Laboratory data

Task: give the experimental result for Zn3As2 (P42/nmc, Zn3P2 type).
Answer: unit cell a = 8.32 Å, c = 11.76 Å

Q: What unit cell has been measured for Na3As (P63/mmc, DO18)?
A: a = 5.1 Å, c = 9 Å.

Task: give the experimental result for CsVCl3 (hexagonal, CsNiCl3 type).
Answer: unit cell a = 7.23 Å, c = 6.03 Å

Q: What unit cell has been measured for Ga2Se3 (F-43m, zincblende type)?
A: a = 5.42 Å.